Laboratory data

GaAs (F-43m, zinc blende, 296 K) by measurement -> zone-centre LO phonon 8.6 THz